composition	heat capacity (measured) [J/(mol K)]
C (graphite, 300 K)	9.1
SiO2 (coesite, 298 K)	45
Na2O2 (298 K)	89
Al2O3 (R-3c, corundum (sapphire), 298 K)	77
Sn (Fd-3m, grey, 298 K)	26
TaSi2 (sample contains 1.30 wt% C, 300 K)	71
CaCO3 (marble (calcite), 298 K)	82
Pr (hexagonal close packed, 298 K)	27